Experimental results

compound & method & unit cell \\
\hline
Cs2ThCl6 (P-3m1, K2GeF6 type) & experiment & a = 7.59 Å, c = 6.026 Å \\